- NiSnF6(H2O)6: magnetic order (experimental) ferromagnetic